formula	electronic permittivity (measured)
MnS2 (Pa-3, hauerite, pyrite type)	6.1
InP (F-43m, zincblende)	9.6
SiC (P63mc, 6H)	6.5
ZrO2	4.8
CuBr (F-43m, zincblende)	4.5
In0.53Ga0.47As (F-43m, zincblende, 300 K)	11
PbS (cubic)	19
AgInSe2 (I-42d, chalcopyrite, along c)	7.2
Al2O3 (from refractive index squared)	3.4
LaB6 (polycrystal, bound-electron part, from ε' versus squared wavelength)	15
BN (zincblende)	4.5
NaF (Fm-3m, NaCl type)	1.7
Bi2Te3 (R-3m, trigonal, in the basal plane)	85
SrO (Fm-3m, rock-salt)	3.2
GaAs (printed as refractive index squared)	11
BaSnO3 (Pm-3m, film, cubic perovskite)	3.8
ZnS (ZnS type)	5.1
AlSb (286 K)	10
GaAs (F-43m, zincblende, 298 K)	11
NaI	3.1
AlSb	9.9
Ga2O3 (C2/m, β)	3.6
KN3	2.3
GaN (P63mc, wurtzite, high-frequency)	5.3
CaF2	2
AgGaS2 (I-42d, along c, 300 K)	5.5
CaO	3.3
PbI2 (along c)	5.9
GaSb (ZnS structure, 4 K)	14
Ta2O5	4.8
CdSe (P63mc, wurtzite)	6.3
KCl	2.1